Laboratory data

BaTiO3 (film, heteroepitaxial, compressive biaxial strain, highest value reached, 298 K) | measured | spontaneous polarisation 70 μC/cm²
LiCu2O2 (orthorhombic, magnetically induced, below ferroelectric transition) | measured | spontaneous polarisation 0.0008 μC/cm²
Ba2NaNb5O15 (orthorhombic tungsten bronze, approximate value, along c) | measured | spontaneous polarisation 40 μC/cm²
BiFeO3 (film, epitaxial (001) film, approximate, along [001]) | measured | spontaneous polarisation 60 μC/cm²
NH4HSO4 (along [001]) | measured | spontaneous polarisation 0.3 μC/cm²
TbMnO3 (orthorhombic, spin-induced, maximum value, approximate, along c) | measured | spontaneous polarisation 0.08 μC/cm²
KH2AsO4 (78 K) | measured | spontaneous polarisation 5 μC/cm²
Nd2Ti2O7 (P21, monoclinic) | measured | spontaneous polarisation 9 μC/cm²
BiFeO3 (approximate value) | measured | spontaneous polarisation 100 μC/cm²
Gd2(MoO4)3 (along c, 298 K) | measured | spontaneous polarisation 0.18 μC/cm²
KH2PO4 (below Curie temperature) | measured | spontaneous polarisation 4.8 μC/cm²
KH2PO4 (96 K) | measured | spontaneous polarisation 4.75 μC/cm²
PbTiO3 (298 K) | measured | spontaneous polarisation 81 μC/cm²
KH2PO4 (near the Curie point) | measured | spontaneous polarisation 5 μC/cm²
CaMn7O12 (spin-driven improper ferroelectric, magnetically ordered state) | measured | spontaneous polarisation 0.3 μC/cm²
HoMnO3 (P63cm, hexagonal) | measured | spontaneous polarisation 5.6 μC/cm²